Experimental results

- Ce (standard enthalpy of atomization): cohesive energy (lab-measured) 423 kJ/mol
- Se (standard enthalpy of atomisation, 298 K): cohesive energy (lab-measured) 227 kJ/mol
- Ge (enthalpy of atomisation at 298 K, not 0 K, 298 K): cohesive energy (lab-measured) 372 kJ/mol
- Rb (atomization enthalpy at 298 K, 298 K): cohesive energy (lab-measured) 81 kJ/mol
- Rh (ccp, heat of atomization at 298 K, 298 K): cohesive energy (lab-measured) 577 kJ/mol
- Np (0 K): cohesive energy (lab-measured) 465 kJ/mol
- Na (standard enthalpy of sublimation, not 0 K): cohesive energy (lab-measured) 108.7 kJ/mol
- K (enthalpy of vaporization of the solid to atoms): cohesive energy (lab-measured) 90 kJ/mol
- Nb (Im-3m, bcc, sublimation enthalpy, 298 K): cohesive energy (lab-measured) 726.2 kJ/mol
- InSb (enthalpy of atomization at 25 C, 298 K): cohesive energy (lab-measured) 523 kJ/mol
- BeCl2 (standard enthalpy of atomisation, 298 K): cohesive energy (lab-measured) 1058.1 kJ/mol
- Be (standard enthalpy of atomisation from standard state, not 0 K): cohesive energy (lab-measured) 324.3 kJ/mol
- Rb (standard atomisation enthalpy, 298 K): cohesive energy (lab-measured) 82 kJ/mol
- Pu (enthalpy of atomisation at 298 K, not 0 K, 298 K): cohesive energy (lab-measured) 345 kJ/mol
- Ta (bcc): cohesive energy (lab-measured) 781.2 kJ/mol
- K (Im-3m, bcc, sublimation enthalpy at 298 K, 298 K): cohesive energy (lab-measured) 89 kJ/mol
- Na: cohesive energy (lab-measured) 105 kJ/mol
- Ba (standard enthalpy of atomisation): cohesive energy (lab-measured) 177.8 kJ/mol
- Rb (standard enthalpy of vaporization to monatomic gas at 298 K, 298 K): cohesive energy (lab-measured) 81 kJ/mol
- Ru (enthalpy of atomisation at 298 K, 298 K): cohesive energy (lab-measured) 648.1 kJ/mol
- Na2SO3 (enthalpy of atomisation at 298.15 K, 298.15 K): cohesive energy (lab-measured) 2364 kJ/mol
- Cr (sublimation enthalpy at 25 C, 298 K): cohesive energy (lab-measured) 397 kJ/mol
- Mn (standard enthalpy of atomisation, 298 K): cohesive energy (lab-measured) 281 kJ/mol
- Tl (atomisation enthalpy at 298 K, 298 K): cohesive energy (lab-measured) 182.2 kJ/mol